Values from experiment

| compound | zone-centre TO phonon [cm⁻¹], experimental |
|---|---|
| LiBr (film, 298 K) | 173 |